PbNb2O6 (ceramic, poled ceramic, thickness mode) | measured | piezoelectric coefficient e33 3.2 C/m²
ZnO (P63mc, wurtzite) | measured | piezoelectric coefficient e33 1.22 C/m²
AlN (film, c-textured film) | measured | piezoelectric coefficient e33 1.48 C/m²
ZnO | measured | piezoelectric coefficient e33 1.57 C/m²
LiTaO3 (trigonal 3m) | measured | piezoelectric coefficient e33 1.9 C/m²
SbSI (approximate, 273 K) | measured | piezoelectric coefficient e33 13 C/m²
AlN (film, c-axis textured film) | measured | piezoelectric coefficient e33 1.48 C/m²
AlN (film, c-axis oriented sputtered film, 298 K) | measured | piezoelectric coefficient e33 1.48 C/m²
AlN (wurtzite) | measured | piezoelectric coefficient e33 1.55 C/m²
ZnO | measured | piezoelectric coefficient e33 0.96 C/m²
ZnO | measured | piezoelectric coefficient e33 1.321 C/m²
CdS (P63mc, wurtzite) | measured | piezoelectric coefficient e33 0.385 C/m²